Laboratory data

Th0.072Tb0.928O1.62 (face-centred cubic) | measured | unit cell a = 10.684 Å
Pb9Sb22S42 (zinkenite, hexagonal) | measured | unit cell a = 44.24 Å
GaTe | measured | unit cell a = 23.81 Å, b = 4.076 Å, c = 10.48 Å
Ba(Ni0.33Ta0.67)O3 (hexagonal ordered perovskite, Ba(Sr0.33Ta0.67)O3 structure) | measured | unit cell a = 5.758 Å, c = 7.052 Å